Measured properties

Cs (Im-3m, bcc, 293 K) was studied experimentally, and its density equals 1.93 g/cm³.
Np (orthorhombic, 293 K) was studied experimentally, and its density equals 20.49 g/cm³.